compound & method & activation energy of diffusion [eV] \\
\hline
Li (Im-3m, bcc, 6Li/7Li isotope tracer, for Li, 308 to 451 K) & experiment & 0.548 \\
Si (for Tl) & experiment & 3.9 \\
Fe (Fm-3m, γ, for N) & experiment & 1.5004 \\
InSb (for Zn) & experiment & 1.6 \\
Cu (for Cu) & experiment & 2.19 \\
LiNbO3 (Y-cut, for Ti) & experiment & 2.06 \\
Au (migration enthalpy of substitutional helium, for He) & experiment & 1.7 \\
Ni (for Au) & experiment & 2.385 \\